| Crystal | Eg (eV) |
|---|---|
| magnesium orthosilicate | 8.7 |
| CeMg2 | 0 |